Values from experiment

- CuCl (F-43m, zincblende, 298 K): unit cell (lab-measured) a = 5.407 Å
- Cd5(VO4)3Br (P63/m, apatite): unit cell (lab-measured) a = 10.173 Å, c = 6.532 Å
- Mn0.62Co0.38 (beta-Mn (A13), solubility limit): unit cell (lab-measured) a = 6.282 Å
- Sr6Nb4SnO18 (R-3m, 18R): unit cell (lab-measured) a = 5.661 Å, c = 41.86 Å
- Fe3C (cementite): unit cell (lab-measured) a = 4.523 Å, b = 5.089 Å, c = 6.742 Å
- Yb1.70Ni21B6 (Fm-3m, 298 K): unit cell (lab-measured) a = 10.624 Å
- Ce (β (hexagonal), 298 K): unit cell (lab-measured) a = 3.673 Å, c = 11.802 Å
- Cr2N (P-31m): unit cell (lab-measured) a = 4.75 Å, c = 4.43 Å
- Cs(MoO)2(PO4)(P2O7): unit cell (lab-measured) a = 6.342 Å, b = 9.676 Å, c = 10.035 Å
- SmYb2S4 (I-43d, Th3P4 type, source notes 1000-1300 C): unit cell (lab-measured) a = 8.37 Å
- Cs2AgBi(NO2)6 (J2_1 or related structure): unit cell (lab-measured) a = 11.19 Å
- LaCo4P9Si3 (Im-3, powder, filled skutterudite): unit cell (lab-measured) a = 7.861 Å
- CeMn2Ge2 (I4/mmm, powder, ThCr2Si2 type): unit cell (lab-measured) a = 4.135 Å, c = 10.928 Å
- Ni2Si (δ, Cd): unit cell (lab-measured) a = 7.03 Å, b = 4.99 Å, c = 3.72 Å
- LiH: unit cell (lab-measured) a = 4.1 Å
- RhBi2 (arsenopyrite, 298 K): unit cell (lab-measured) a = 6.921 Å